Reported measurements

Researchers measured Ag5SbS4 (Cmc21, stephanite, shortest Ag-S distance, for Ag-S) and found that its bond length is 2.5 Å. When BeTe (F-43m, zincblende, for Be-Te, 298 K) is measured, the bond length is 2.4 Å. Researchers measured CrO3 (terminal O, for Cr-O) and found that its bond length is 1.6 Å. Researchers measured HCrO2 (for O-H) and found that its bond length is 1.2 Å.